Reported measurements

When SnS is measured, the transverse speed of sound is 1701 m/s.
Researchers measured Bi0.96Pb0.04CuSe0.975Te0.025O (polycrystal, sample density 8.51 g/cm3, 300 K) and found that its transverse speed of sound is 1884 m/s.
Researchers measured Zn4Si2O7(OH)2(H2O) (hemimorphite, single observed shear mode, near a-b plane; along = direction cosines, along [-0.886,0.464,0.025], 298 K) and found that its transverse speed of sound is 2449 m/s.
Researchers measured ZnO (film, oriented film) and found that its transverse speed of sound is 2945 m/s.
When In (tetragonal, polarized in (001) plane; from elastic constants, along [001]) is measured, the transverse speed of sound is 946 m/s.
Researchers measured Rh and found that its transverse speed of sound is 3470 m/s.
Researchers measured H2O (polycrystal, ice, natural Antarctic ice sheet, upper refracting layer, field measurement, 244.75 K) and found that its transverse speed of sound is 1934 m/s.
When Dy (P63/mmc, hcp) is measured, the transverse speed of sound is 1720 m/s.